Laboratory data

| formula | unit cell, measured |
|---|---|
| Ga5V2 (P4/mbm, Hg5Mn2 type) | a = 8.968 Å |
| MgDy (Pm-3m, CsCl type) | a = 3.784 Å |